Values from experiment

[lab-measured] Y1.7Eu0.18Gd0.65Yb0.47Fe4.05Ga0.95O12 (film, garnet, epitaxial film, 298 K): saturation magnetisation = 0.019 T
[lab-measured] CrBr3 (BiI3 type): saturation magnetisation = 0.339 T
[lab-measured] Fe0.562Ni0.438 (saturation flux density): saturation magnetisation = 1.6 T
[lab-measured] BaSc0.3Fe11.7O19 (film, magnetoplumbite, grown at 20 mTorr O2): saturation magnetisation = 0.4 T
[lab-measured] Co77Cr11.7Zr11.3 (amorphous): saturation magnetisation = 0.54 T
[lab-measured] Ni (annealed): saturation magnetisation = 0.61 T
[lab-measured] ZnO (film, 375 nm thick, pulsed laser deposited, maximum reported): saturation magnetisation = 0.00251 T
[lab-measured] Y2Co17 (P63/mmc, Th2Ni17 type, 298 K): saturation magnetisation = 1.27 T